Hg₂Nb₂O₇
Band gap: 1.8 eV

lead hexaferrite (PbFe₁₂O₁₉)
Band gap: 2.3 eV